composition, source, Debye temperature [K]
CdO, experimental, 450
"FeF2 (powder, bulk sample, from Mössbauer data)", experimental, 298
"Cu3Pd (Fm-3m, disordered fcc (A1), calorimetric)", experimental, 323
Nb0.7Ru0.3, experimental, 372
"Hf21Nb24Ta22Ti10Zr23 (Im-3m, calorimetric)", experimental, 238
"Cd (limit at 0 K, elastic)", experimental, 213
"KBr (effective value at T near half the Debye temperature, calorimetric)", experimental, 180
Ni21Zr8 (Ni21Zr8 type), experimental, 351
"Au (Bloch-Grüneisen fit, high-temperature value (theta/3 to theta), resistivity)", experimental, 200
PdH0.86 (calorimetric), experimental, 270
"RbCl (Fm-3m, NaCl structure, low-temperature limit, calorimetric, 0 K)", experimental, 165
"Se (α-monoclinic, below 20 K)", experimental, 128
Ti (calorimetric), experimental, 350
"Pt (Fm-3m, fcc, approximate, calorimetric)", experimental, 225
"Cu (from T^3 term, 0-5 K, calorimetric)", experimental, 341
"Ta (bcc, derived from measured phonon spectrum, 296 K)", experimental, 226
"Th (at T about half the Debye temperature, calorimetric)", experimental, 140
"NdN (ceramic, approximate value, calorimetric)", experimental, 360
"V0.99Fe0.01O2 (from Cp at 50-100 K using Debye function tables, calorimetric, 50 to 100 K)", experimental, 720
Pt (approximate value), experimental, 233
FeSi2.33 (α-lebauite), experimental, 550
VO, experimental, 614
"Nd0.1Co4Sb12 (filled skutterudite, nominal filling, 3.2% void occupancy found, calorimetric)", experimental, 294
"Zn (P63/mmc, hcp, calorimetric, 298 K)", experimental, 237